As measured, VF2 (P42/mnm, rutile, two equal bonds of MX6 octahedron, for V-F) is found to have a bond length of 2.1 Å.
Y2BeO4 (average in BeO3 groups, for Be-O) was studied experimentally, and its bond length equals 1.5 Å.